Another example is stannic oxide, with an energy gap of 3.6 eV. PbSnS2 is characterized by an energy gap of 1.05 eV.